Experimental results

## LiNbO3 (trigonal)
Experimental results
piezoelectric coefficient e22: 2.5 C/m²